Reported measurements

composition	monoclinic angle β (lab-measured) [°]
CsK2BiCl6 (monoclinic)	99.24
Pb2O(CrO4) (phoenicochroite)	115.2
FeCr2Te4 (monoclinic, NiAs-related)	91.56
NaMnFe2(PO4)3 (alluaudite)	114.4
(NH4)ZnGa(PO4)2 (monoclinic)	90.58
Pb2As2S5 (dufrénoysite)	90.35
NO	114.9
TaFeTe4 (α, before annealing)	111.2
Na3InF6 (cryolite type)	90.9
Na2Mn5FeAl(PO4)6 (bobfergusonite, cell transformed from P21/n to C2/c setting)	114.35
Mg3Ca3(PO4)4 (stanfieldite)	99.6
Sr2SnS5 (monoclinic)	90
Ca5(SiO4)2(CO3) (spurrite, P21/a setting)	101
ZnAs2O4 (leiteite)	90.81
AgPb46As26Sb23S120 (polloneite, monoclinic)	90.01
CaSO4(H2O)0.5 (bassanite)	90.27
Ag7Fe3(P2O7)4 (monoclinic)	93.225
CsInHP3O10 (monoclinic)	111.77
(La0.18Sm0.20Dy0.18Er0.18Y0.26)2O3 (polycrystal, B-type monoclinic, 2248 K)	101.09
(NH4)2Ni(H2O)6(SO4)2 (nickel-boussingaultite)	107
CuAl4(AsO4)2(OH)8(H2O)4 (ceruleite, monoclinic)	105.57
SrB8O13	106.33
CsMo2P3O13 (α)	101.99
Ba2Si3O8 (monoclinic)	93.537